Measured properties

Measurements on Ca(NO3)2(H2O)3 (congruent) yield a melting point of 51 °C. By experiment, one obtains for Mg a melting point of 650 °C. By experiment, one obtains for Pt0.831Pd0.169 (10 wt% Pd) a melting point of 1760 °C. Measurements on Ge(NCO)4 yield a melting point of -8 °C. Measurements on As2S3 (orpiment) yield a melting point of 312 °C. By experiment, one obtains for K2HPO4(H2O)3 a melting point of 48 °C. Measurements on BaZnCl4 (incongruent) yield a melting point of 470 °C. By experiment, one obtains for CaFe4O7 (incongruent) a melting point of 1230 °C. By experiment, one obtains for Mg (99.97 wt% Mg, cast) a melting point of 649 °C. Measurements on Ag4V2O7 yield a melting point of 383 °C. By experiment, one obtains for CaAl2O4 (congruent) a melting point of 1600 °C. Measurements on Na0.506K0.494Cl (minimum melting point of solid solution series) yield a melting point of 657 °C. By experiment, one obtains for InAs a melting point of 939 °C. Measurements on Zr3Ge (incongruent, peritectic) yield a melting point of 1580 °C. By experiment, one obtains for MgNb2O6 (approximate) a melting point of 1540 °C. Measurements on MgSiO3 (incongruent, approximate) yield a melting point of 1560 °C. By experiment, one obtains for Y3Al5O12 (Ia-3d, garnet, congruent, approximate) a melting point of 1910 °C. By experiment, one obtains for KGaCl4 (incongruent) a melting point of 248 °C. Measurements on Y (β (bcc)) yield a melting point of 1510 °C. By experiment, one obtains for Mg2La (Fd-3m, Cu2Mg type, incongruent) a melting point of 775 °C. Measurements on Sr2SnS4 (orthorhombic, incongruent) yield a melting point of 990 °C. Measurements on In2Se3 (congruent) yield a melting point of 900 °C. By experiment, one obtains for HCl (solid) a melting point of -115 °C. Measurements on PrPO4 yield a melting point of 1940 °C.